Measured properties

- MnAl2O4 (galaxite): density (measured) 4.078 g/cm³
- PbFe12O19 (magnetoplumbite): density (measured) 5.517 g/cm³
- Eu (bcc): density (measured) 5.234 g/cm³
- Hg (rhombohedral): density (measured) 14.3 g/cm³